Experimental results

compound	thermal conductivity (experimental) [W/(cm K)]
TiO2 (P42/mnm, ceramic, rutile)	0.05
Au (Fm-3m, fcc, 298 K)	2.9
Al6Si2O13 (mullite, 326.6 K)	0.032
Al2O3 (R-3c, corundum, along c, 398.6 K)	0.25
AlN (polycrystal, highest reported for polycrystalline specimens, 300 K)	2.2
WC (P-6m2, WC-type (Bh))	1.2
B (β-rhombohedral)	0.27
PtP2 (polycrystal, hot-pressed sample, 300 K)	0.26
CaF2 (289 K)	0.099
KH2AsO4 (tetragonal, along a, 289.2 K)	0.018
Ge (cubic, 300 K)	0.58
Ne (solid, solid neon, approximate value, 4 K)	0.038
C (Fd-3m, diamond, high purity, 298 K)	23
InAs (total, n-type, resistivity 4.5e-4 ohm cm, 1023 K)	0.075
Pt (fcc, 273 K)	0.72
Hf (hexagonal, 298 K)	0.22